Experimental results

formula, source, melting point [°C]
NbI5 (melts with decomposition), measured, 320